Measured properties

CuLi2Fe(CN)6 (J2_1 or related cubic structure) by measurement -> unit cell a = 9.98 Å
FeS2 (pyrite) by measurement -> unit cell a = 5.42 Å
Gd2SnS5 (orthorhombic, alternative setting, a and b interchanged) by measurement -> unit cell a = 11.16 Å, b = 7.75 Å, c = 3.88 Å
AuSb2 (Pa-3, C2) by measurement -> unit cell a = 6.66 Å
Pr6Ge2.5S14 (hexagonal) by measurement -> unit cell c = 5.81 Å
MnNiSi0.6Ge0.4 by measurement -> unit cell a = 5.96 Å, b = 3.65 Å, c = 6.96 Å
ErGdO3 (Ia-3, cubic) by measurement -> unit cell a = 10.74 Å
Ba3ZnNb2O9 (Pm-3m, cubic perovskite, simple perovskite cell with one ABO3 unit) by measurement -> unit cell a = 4.07 Å
Ca4Al4Si4O6(OH)24(H2O)3 (vertumnite, 2M polytype) by measurement -> unit cell a = 5.74 Å, b = 5.77 Å, c = 25.12 Å
AlAs (F-43m, zincblende, 300 K) by measurement -> unit cell a = 5.67 Å
AgBiSe2 (high-temperature phase) by measurement -> unit cell a = 5.82 Å
GaS (α, hexagonal) by measurement -> unit cell a = 3.59 Å, c = 15.44 Å